Reported measurements

Experiments find that NiCr2O4 (Fd-3m, spinel) has a unit cell of a = 8.3 Å.

Experiments find that Cs2AuAuCl6 (K7_6 type) has a unit cell of a = 7.51 Å, c = 10.89 Å.

Experiment gives CuCo2S4 (Fd-3m, spinel) a unit cell of a = 9.46 Å.

Experiments find that CrBr3 (hexagonal, 298 K) has a unit cell of c = 18.3 Å.